Reported measurements

## Nb0.05Mo0.95 (polycrystal, HV 10, sintered, rolled, annealed 1700 °C 45 min)
Lab-measured results
Vickers hardness: 198 kgf/mm²

## U (polycrystal, α, approximate, cast or alpha-rolled and annealed, 298 K)
Lab-measured results
Vickers hardness: 220 kgf/mm²

## Al2Cu (tetragonal, 0.25 N load)
Lab-measured results
Vickers hardness: 595 kgf/mm²

## WC (hexagonal)
Lab-measured results
Vickers hardness: 2080 kgf/mm²

## WC (P-6m2, WC type)
Lab-measured results
Vickers hardness: 1730 kgf/mm²

## SiO2 (amorphous, fused silica, microhardness)
Lab-measured results
Vickers hardness: 800 kgf/mm²

## Zn (polycrystal, wrought (rolled) sheet, 99.99% Zn, typical value, 298 K)
Lab-measured results
Vickers hardness: 30 kgf/mm²

## FeZn7 (δ1, HV0.05, bottom of δ1 layer in hot-dip galvanized coating)
Lab-measured results
Vickers hardness: 326 kgf/mm²

## Au (electroformed, improved deposition conditions)
Lab-measured results
Vickers hardness: 247 kgf/mm²

## Al2O3 (film, hard coating, load 0.1 kgf, mean of reported values)
Lab-measured results
Vickers hardness: 2100 kgf/mm²

## Pd (film, surface coating)
Lab-measured results
Vickers hardness: 300 kgf/mm²

## NaAl11O17 (ceramic, beta alumina, nominal composition)
Lab-measured results
Vickers hardness: 1400 kgf/mm²

## Pt0.764Ni0.236 (soft condition)
Lab-measured results
Vickers hardness: 180 kgf/mm²

## Ba8Cd6.5Ge39.1 (Pm-3n, clathrate-I)
Lab-measured results
Vickers hardness: 510 kgf/mm²

## Al2O3 (corundum, grinding-wheel abrasive)
Lab-measured results
Vickers hardness: 2000 kgf/mm²

## Mg12Ce (second-phase crystals in Mg alloy, 423 K)
Lab-measured results
Vickers hardness: 152 kgf/mm²